Values from experiment

## SiO2 (amorphous, 290 K)
Measured results
longitudinal speed of sound: 6 km/s

## Bi12GeO20 (along [111])
Measured results
longitudinal speed of sound: 3.3 km/s